[measured] Pt (low-temperature limit): shear modulus = 65.83 GPa
[measured] CaCO3 (aragonite, isotropic average, 298 K): shear modulus = 38.5 GPa
[measured] Zn (polycrystal, hcp): shear modulus = 37 GPa
[measured] AlAs: shear modulus = 42.4 GPa
[measured] NaAlSi2O6 (jadeite): shear modulus = 84 GPa
[measured] Sb (291 K): shear modulus = 19.6 GPa
[measured] Ti (hexagonal): shear modulus = 44 GPa
[measured] Mg1.82Fe0.18SiO4 (Fd-3m, ringwoodite, aggregate average): shear modulus = 119 GPa
[measured] C (Fd-3m, diamond): shear modulus = 520 GPa
[measured] Al (along [100]): shear modulus = 28.4 GPa
[measured] Ni (polycrystal, soft, 293 K): shear modulus = 75.9 GPa
[measured] Ni3Al (γ', polycrystalline average): shear modulus = 77 GPa
[measured] MgO (Fm-3m, periclase, isotropic average from single crystal, 298 K): shear modulus = 130.8 GPa
[measured] Ca3Al2(SiO4)3 (Ia-3d, grossular garnet, isotropic average, 1300 K): shear modulus = 93.4 GPa
[measured] Cu: shear modulus = 46.1 GPa
[measured] Nb4AlC3 (ceramic, highly textured sample, along c): shear modulus = 153 GPa